By experiment, one obtains for NbBr5 a standard entropy of 259 J/(mol K).

By experiment, one obtains for Ag2SeO4 a standard entropy of 249 J/(mol K).

By experiment, one obtains for Ag2CrO4 (298 K) a standard entropy of 214 J/(mol K).

By experiment, one obtains for LiF (cubic, 298 K) a standard entropy of 36 J/(mol K).